Fe0.942Si0.058 (saturation induction, grain-oriented) | measured | saturation magnetisation 2.01 T